Reported measurements

[experimental] UCu2P2 (hexagonal): Curie temperature = 216 K